Measured properties

composition, source, defect level above the valence band [eV]
"ZnSe (acceptor, for Cu)", experimental, 0.6
"GaAs (acceptor, one of two levels, for Fe)", experimental, 0.37
"GaAs (simple acceptor, ionization energy, for Mg)", experimental, 0.03
"GaAs (acceptor, substitutional, for Cu)", experimental, 0.14
"Ge (acceptor, for Co)", experimental, 0.48
"Si (acceptor, optical ionization energy, for Al)", experimental, 0.0685
"Si (donor, positive ion state (A+), for Au)", experimental, 0.35
"ZnS (acceptor, Cr2+ to Cr1+, optical ionization energy including lattice relaxation, for Cr)", experimental, 2.78
"Si (acceptor ionization energy, for Al)", experimental, 0.068
"InSe (acceptor, thermal activation energy, for Zn)", experimental, 0.28
"Si (hole trap, for Au)", experimental, 0.35
"Si (donor, for Au)", experimental, 0.34
"GaP (deep donor, V4+/V3+, p-type, for V)", experimental, 0.2
"GaAs (acceptor, substitutional on Ga site, for Ni)", experimental, 0.4
"GaN (acceptor, Mn 3+/2+, from level below conduction band and 3.5 eV gap, for Mn)", experimental, 1.8
"BN (cubic, acceptor, activation energy from resistance slope, for Be, 298 to 873 K)", experimental, 0.23